Values from experiment

Experiments find that NaCl (283 K) has a Grüneisen parameter of 1.6. Experiments find that YBa2Cu3O7 (optimal oxygen content, O7-δ, 293 K) has a Grüneisen parameter of 1.6.